Reported measurements

Experiments find that GaP (F-43m, zincblende) has a melting point of 1467 °C.

Experiment gives FeSi (P213, B20, congruent) a melting point of 1410 °C.

Experiment gives Rb3TiBr6 a melting point of 664 °C.

Experiment gives MgO (periclase) a melting point of 2800 °C.

Experiments find that K3VCl6 has a melting point of 744 °C.

Experiment gives KB5O8 (I) a melting point of 780 °C.

Experiments find that TlNO3 has a melting point of 206 °C.

Experiments find that Bi (approximate) has a melting point of 270 °C.

Experiment gives UAs (face-centred cubic) a melting point of 2705 °C.

Experiment gives TiO (fcc) a melting point of 1700 °C.

Experiment gives Pd5Si a melting point of 835 °C.

Experiments find that TaI4 has a melting point of 398 °C.

Experiment gives Cs2UCl5 a melting point of 722 °C.

Experiment gives Al (99.996% pure) a melting point of 660.2 °C.

Experiments find that InTe has a melting point of 696 °C.

Experiment gives Mn(NO3)2(H2O)4 a melting point of 37 °C.

Experiments find that AuCd3 (incongruent (peritectic)) has a melting point of 493 °C.

Experiment gives Zr (β (body-centered cubic)) a melting point of 1852 °C.

Experiments find that Mg2SiO4 (forsterite) has a melting point of 1896 °C.

Experiment gives W2C0.86 (congruent, 30 at.% C) a melting point of 2795 °C.

Experiments find that Li2CO3 has a melting point of 737 °C.

Experiments find that AlCl3 has a melting point of 194.5 °C.

Experiments find that CrCl3 has a melting point of 1100 °C.

Experiment gives Pb5Sb4S11 (incongruent) a melting point of 631 °C.